Laboratory data

By experiment, one obtains for CaAl2Si2O8 (Ca-feldspar) a transverse speed of sound of 3.8 km/s. By experiment, one obtains for RbCoF3 (Pm-3m, cubic perovskite, Hill average of single-crystal elastic constants, 295 K) a transverse speed of sound of 2.9 km/s. Measurements on BaF2 (polarised along [1-10], along [110], 298 K) yield a transverse speed of sound of 2.3 km/s. By experiment, one obtains for Al (commercial-purity 2S-O) a transverse speed of sound of 3.1 km/s. By experiment, one obtains for Fe2TiO4 (Fd-3m, polycrystal, spinel) a transverse speed of sound of 2.3 km/s. By experiment, one obtains for Al2O3 (ceramic, hot pressed, 96% purity, density 3.745 g/cm3, not fully dense) a transverse speed of sound of 5.9 km/s. By experiment, one obtains for Al (macroscopically isotropic) a transverse speed of sound of 3.1 km/s. By experiment, one obtains for NaBrO3 (polarized along [1-10], along [110], 298 K) a transverse speed of sound of 2.4 km/s.